As measured, PbS (Fm-3m, NaCl type) is found to have a longitudinal speed of sound of 3460 m/s.
As measured, Zn (P63/mmc, polycrystal, hcp) is found to have a longitudinal speed of sound of 4110 m/s.